formula & method & linear thermal expansion coefficient [10⁻⁶/K] \\
\hline
LaCo0.7Ni0.3O3 (in air, oxygen-deficient (O3-delta), 1073 to 1273 K) & experiment & 17.3 \\
MgO (Fm-3m, NaCl structure, 298 K) & experiment & 10.2 \\
MgF2 (tetragonal, along c) & experiment & 13.6 \\
ZrSi (approximate, read from graph, 473 to 1273 K) & experiment & 8 \\